Measured properties

composition	microindentation hardness (lab-measured) [kgf/mm²]
Zr0.78Y0.38Pr0.06O2.22 (Fm-3m, cubic fluorite)	1360
MnO (manganosite)	400
WSi2 (C11 tetragonal, 100 g load)	1090
V3B4 (50 g load)	2350
Ni2Si (293 K)	440
Mg3Si4O10(OH)2 (talc)	2.4
HfC	2900
Ru2B3	1520